Experiment gives Mg3Al2Si3O12 (Ia-3d, pyrope, 298 K) a density of 3.6 g/cm³.

Experiments find that KCl0.923Br0.077 (Fm-3m, rock salt, X-ray density, 298 K) has a density of 2 g/cm³.

Experiment gives CuBi2(VO4)O2 (namibite) a density of 6.9 g/cm³.

Experiments find that C (diamond (bort)) has a density of 3.5 g/cm³.

Experiments find that Sr (listed as specific gravity) has a density of 2.6 g/cm³.

Experiments find that CoO (cubic) has a density of 6.5 g/cm³.

Experiment gives HfB (specific gravity) a density of 13 g/cm³.

Experiment gives SnTe (300 K) a density of 6.4 g/cm³.

Experiment gives CdGeAs2 (crystalline state) a density of 5.6 g/cm³.

Experiment gives MgO (293 K) a density of 3.6 g/cm³.

Experiment gives Al6Si2O13 a density of 3.2 g/cm³.

Experiment gives Mn2SiO4 (tephroite, mineral specific gravity) a density of 4.1 g/cm³.